Measured properties

Q: What density has been measured for Y (hexagonal, 200 K)?
A: 4.484 g/cm³.

Task: give the experimental result for BaSO4 (barite, 288 K).
Answer: density 4.499 g/cm³

Task: give the experimental result for AgLa3SnS7 (hexagonal).
Answer: density 5.158 g/cm³

Task: give the experimental result for NaF (villiaumite, from specific gravity).
Answer: density 2.8 g/cm³

Q: What density has been measured for SrZn0.5W0.5O3 (perovskite, X-ray density)?
A: 6.878 g/cm³.

Q: What density has been measured for Pu (δ′, body-centered tetragonal, 738 K)?
A: 16 g/cm³.

Q: What density has been measured for Ca (from specific gravity)?
A: 1.57 g/cm³.

Task: give the experimental result for Ag1.33Pb1.33Sb1.33Te4 (cubic, calculated from X-ray cell).
Answer: density 7.551 g/cm³